According to lab measurements, KH2AsO4 (I-42d, tetragonal, 298 K) has a piezoelectric coefficient e36 of 0.14 C/m².
In the laboratory, KH2PO4 (293 K) shows a piezoelectric coefficient e36 of 0.142 C/m².